| composition | unit cell, experimental |
|---|---|
| Ca3Mn2Ge3O12 (Ia-3d, garnet) | a = 12.32 Å |
| Ho3Ni19B10 (298 K) | a = 13.177 Å, b = 8.719 Å, c = 5.78 Å |
| Ba9Re3N10 (orthorhombic) | a = 10.94 Å, b = 8.09 Å, c = 30.4 Å |
| CsCB11H12 (P63mc, powder, α', 539 K) | a = 7.399 Å, c = 12.564 Å |
| Cs2LiBi(NO2)6 (cubic) | a = 10.94 Å |
| Sm2O2S (P-3m1, powder) | a = 3.885 Å, c = 6.653 Å |
| Sr(Fe0.5Nb0.5)O3 | a = 3.97 Å |
| CuZn (β-brass, 46.9% Zn) | a = 2.945 Å |
| LiCdCoF6 (P-31c, LiCaAlF6 type) | a = 5.086 Å |
| HgS (cinnabar) | a = 4.14 Å, c = 9.49 Å |
| LiB3O5 (orthorhombic) | a = 8.447 Å, b = 7.379 Å, c = 5.139 Å |
| AlO(OH) (diaspore (α)) | a = 4.4 Å, b = 9.42 Å, c = 2.85 Å |
| SiO2 (Fe2N type) | a = 2.561 Å, c = 4.112 Å |
| KF | a = 5.35 Å |
| Cu2V2O7 (α) | a = 20.645 Å, b = 8.383 Å, c = 6.442 Å |
| Na3InP3O9N (cubic) | a = 9.6 Å |
| SnTe (fcc, 298 K) | a = 6.313 Å |
| NaAu3Si (Pa-3, cubic cP40) | a = 8.916 Å |
| (NH4)4(UO2)(CO3)3 | a = 10.679 Å, b = 9.373 Å, c = 12.85 Å |
| Nb0.441Rh0.559 (orthorhombic) | a = 2.827 Å, b = 4.77 Å, c = 13.587 Å |
| Ce2(SO4)3(H2O)9 (P63/m, hexagonal) | a = 11.08 Å, c = 8.08 Å |
| KLiSO4 (P63, II, 298 K) | a = 5.13 Å, c = 8.6 Å |
| In2Zn4O7 (P63/mmc, (1,4)-type) | a = 3.339 Å, c = 33.52 Å |
| Cu9S5 (digenite, pseudocubic, pseudocubic cell) | a = 5.56 Å |
| ZrO2 (monoclinic) | a = 5.142 Å, b = 5.205 Å, c = 5.313 Å |
| MnN | a = 4.256 Å |
| VO2 (monoclinic M) | a = 5.75 Å, b = 4.53 Å, c = 5.38 Å |
| Na2PdF6 (powder, hexagonal) | a = 9.23 Å |
| CuSc (Pm-3m, CsCl type, 298 K) | a = 3.256 Å |
| BaZn13 (cF112) | a = 12.35 Å |
| ZnS (P63mc, 6H) | a = 3.82 Å, c = 18.72 Å |
| Cu0.791Al0.178Fe0.021Mn0.006Ni0.004 (film, α, cF4) | a = 3.65 Å |